Values from experiment

formula, source, heat capacity [J/(mol K)]
CaCO3 (298 K), experimental, 80.6
"HgTe (F-43m, coloradoite, 298 K)", experimental, 54.8
Bi (273 to 373 K), experimental, 26.2
"Cu (mean over range, 273 to 373 K)", experimental, 24.46